[measured] CoO (Fm-3m, periclase type, adiabatic, compression data refitted with Birch-Murnaghan equation): bulk modulus = 185 GPa
[measured] Ag (from single-crystal elastic constants, 800 K): bulk modulus = 91.8 GPa
[measured] KCl (Fm-3m, rock salt, adiabatic, from single-crystal elastic constants, 297 K): bulk modulus = 18.03 GPa
[measured] Ni2SiO4 (Fd-3m, spinel, adiabatic, 298 K): bulk modulus = 226 GPa
[measured] KI (Fm-3m, rock-salt): bulk modulus = 12.4 GPa
[measured] Cu: bulk modulus = 140.24 GPa
[measured] Mg0.8Fe1.2SiO4 (Fd-3m, ringwoodite (spinel), anhydrous, from compression, K' fixed at 4.8): bulk modulus = 203 GPa
[measured] Ti (hexagonal, from single-crystal elastic constants, Voigt and Reuss equal, 1073 K): bulk modulus = 97.1 GPa
[measured] Y (hexagonal, Reuss value from single-crystal elastic constants, 400 K): bulk modulus = 41 GPa
[measured] AgCl0.195Br0.805 (isothermal): bulk modulus = 37.9 GPa
[measured] CeRh2 (approximate value): bulk modulus = 70 GPa
[measured] Ti3AlC2 (MAX 312): bulk modulus = 156 GPa
[measured] Ge (Fd-3m, diamond, adiabatic): bulk modulus = 79 GPa
[measured] SiO2 (quartz, isotropic polycrystalline average): bulk modulus = 36.6 GPa
[measured] KI (adiabatic, 295 K): bulk modulus = 12.15 GPa
[measured] CaO (Fm-3m, rock salt, isothermal, converted from adiabatic, 298 K): bulk modulus = 111.86 GPa